Measured properties

Researchers measured Fe (bcc, 298 K) and found that its saturation magnetisation is 2.154 T. Researchers measured Ni0.985Cu0.015 (polycrystal, 298 K) and found that its saturation magnetisation is 0.588 T. Researchers measured Ni0.8167Fe0.1387V0.0446 and found that its saturation magnetisation is 0.672 T. When Co0.4Fe0.6 (bulk form, approximate value) is measured, the saturation magnetisation is 2.4 T. Researchers measured Gd3Fe5O12 (garnet, 293 K) and found that its saturation magnetisation is 0.0176 T. When Fe (Im-3m, film, bcc, bulk magnetisation, 290 K) is measured, the saturation magnetisation is 2.15 T. When Ni0.8Fe0.2 is measured, the saturation magnetisation is 0.9 T. When Eu0.8Yb0.2Y2Ga1Fe4O12 (Ia-3d, film, garnet, 4.1 um thick film) is measured, the saturation magnetisation is 0.021 T. Researchers measured EuS (cubic, 0 K) and found that its saturation magnetisation is 1.488 T. When Fe82B10Si8 (amorphous, saturation induction, 298 K) is measured, the saturation magnetisation is 1.63 T. When Fe67Co18B15 (amorphous, saturation induction, metallic glass, 298 K) is measured, the saturation magnetisation is 1.8 T. When Fe2O3 (γ, 298 K) is measured, the saturation magnetisation is 0.478 T. Researchers measured Ni0.771Fe0.229 (78Ni-22Fe by weight) and found that its saturation magnetisation is 1.05 T. Researchers measured Ni0.444Fe0.311Co0.245 (Perminvar, nominal 45Ni-30Fe-25Co taken as wt%, annealed) and found that its saturation magnetisation is 1.5 T. When Ni (polycrystal, commercial purity, 99.4% Ni, 293 K) is measured, the saturation magnetisation is 0.61 T. Researchers measured Ni (99 wt% Ni, 1 wt% Fe, saturation induction, 298 K) and found that its saturation magnetisation is 0.61 T. Researchers measured Fe (powder, approximate, submicron recording particles) and found that its saturation magnetisation is 2.1 T. Researchers measured Co (saturation value at 0 K) and found that its saturation magnetisation is 1.82 T. Researchers measured Fe4N (film, γ', polycrystalline, 163 nm thick, 300 K) and found that its saturation magnetisation is 1.17 T. When MnAs (hexagonal) is measured, the saturation magnetisation is 0.842 T.